Experimental results

| composition | electron mobility [cm²/(V s)], experimental |
|---|---|
| Se (α-monoclinic, approximate, lattice-scattering limited, drift, 298 K) | 2 |
| Si (undoped, lattice-scattering limited, drift, 290 K) | 1450 |
| GaP (zincblende, 300 K) | 150 |
| InAs (F-43m, 77 K) | 82000 |
| SrTiO3 (approximate, 298 K) | 6 |
| SiC (4H, 298 K) | 980 |
| GaAs (1.7e+08 carriers per cm³, undoped semi-insulating, dislocation-free, LEC-grown, 300 K) | 5100 |
| GaAs0.975Sb0.025 (film, 4.5e+16 carriers per cm³, vapour-grown epitaxial film, 300 K) | 2920 |
| Ga0.47In0.53As (film, 1.1e+16 carriers per cm³, nominally undoped n-type MOCVD epilayer on InP, nearly lattice-matched, Hall, 300 K) | 9020 |
| HgGa2Se4 (I-4, defect chalcopyrite, 298 K) | 400 |
| C (diamond, purest material available, drift, 300 K) | 1800 |
| Bi2S3 (n-type) | 49 |
| GaAs (n-type, doped, majority carrier, 298 K) | 4000 |
| WSe2 | 100 |
| Ge (n-type, Sb-doped, net impurity 7.5e13 cm-3, Hall, 4.2 K) | 200000 |
| TiS2 (P-3m1, 9e+20 carriers per cm³, C6, n-type, Ti-rich, in the basal plane, Hall, 298 K) | 9.7 |
| HgS (P3221, α, along c) | 45 |
| MnO2 (3.7e+19 carriers per cm³, β, n-type, pyrolytic from manganese nitrate at 250 °C, Hall) | 2.6 |
| GaAs (light doping, 1e14 cm-3, 298 K) | 8000 |
| SiC (4H, along c) | 650 |
| In1.4Ga0.6O3 (amorphous, film, 1e+20 carriers per cm³, approximate, 30% Ga cation content, Hall, 298 K) | 25 |
| Pb0.82Sn0.18Te (film, 8.7e+16 carriers per cm³, n-type, on mica, Cd-diffused, Hall, 77 K) | 36000 |
| Si (diamond, 300 K) | 1600 |
| GaN (high purity, 300 K) | 1000 |